The accepted value for the forbidden gap of Pu3S4 is 0.5 eV.

SnTaS2 is a metal ($E_g$ = 0 eV).